| compound | reflectance [%], measured |
|---|---|
| Sb2S3 (stibnite, green light, along b) | 30.5 |
| Fe3C (visible light) | 56 |